Measured properties

- TiN (298 K): Knoop hardness (experimental) 1800 kgf/mm²
- Si (amorphous): Knoop hardness (experimental) 1183 kgf/mm²
- Si3N4: Knoop hardness (experimental) 1450 kgf/mm²
- Al2O3 (R-3c, α, load 0.1 kgf): Knoop hardness (experimental) 2000 kgf/mm²
- Mo (Im-3m, bcc, 100 g load): Knoop hardness (experimental) 220 kgf/mm²
- Cu (polycrystal, 10 g load, vacuum-annealed): Knoop hardness (experimental) 36.3 kgf/mm²
- NaCl (along [100]): Knoop hardness (experimental) 18.2 kgf/mm²
- MnS ((100) face, α, along = long axis of indent, along [010], 293 K): Knoop hardness (experimental) 122 kgf/mm²
- KCl (200 g load): Knoop hardness (experimental) 8 kgf/mm²
- Al2O3 (corundum, synthetic): Knoop hardness (experimental) 2000 kgf/mm²
- Fe (Im-3m, (111) face, bcc, along [11-2]): Knoop hardness (experimental) 214 kgf/mm²
- SrTiO3: Knoop hardness (experimental) 600 kgf/mm²